{"formula": "Ca5Pb5(PO4)6(OH)2 (hexagonal apatite)", "source": "experimental", "unit cell": "a = 9.62 Å, c = 7.08 Å"}
{"formula": "LuVO3 (orthorhombic perovskite, Pbnm, 298 K)", "source": "experimental", "unit cell": "a = 5.216 Å, b = 5.571 Å, c = 7.529 Å"}